Laboratory data

formula	melting point (measured) [°C]
SiBrI3	53
BaAl2Si2O8	1760
BaCl2	958
SrI2	528
NaBr (Fm-3m, NaCl type)	755
Pb5Bi18Se32 (incongruent)	675
Na2CO3(H2O)10	32
SrCl2 (Fm-3m, CaF2 type)	875